{"formula": "LiF (293 K)", "source": "experimental", "heat capacity [J/(mol K)]": 42}
{"formula": "Mg (273 K)", "source": "experimental", "heat capacity [J/(mol K)]": 24}